Values from experiment

By experiment, one obtains for PbTiO3 (film, sputtered film, from permittivity peak) a ferroelectric Curie temperature of 490 °C.
By experiment, one obtains for PbZr0.52Ti0.48O3 (tetragonal P4mm to paraelectric cubic) a ferroelectric Curie temperature of 380 °C.
Measurements on BaTiO3 (3C perovskite) yield a ferroelectric Curie temperature of 120 °C.
By experiment, one obtains for BiFeO3 a ferroelectric Curie temperature of 820 °C.